For YBa2Cu3O6, Eg = 1.7 eV.

Pt3Y7 has an energy gap of 0 eV. It is a metal.

Yttrium orthovanadate's energy gap is around 3.7 eV.

The conduction band of CuY3GeS7 lies around 2.12 eV above its valence band.

Ir4Si10Y5 has an energy gap of 0 eV. It is a metal.

MgY2S4 is a semiconductor. Its energy gap is about 2.38 eV.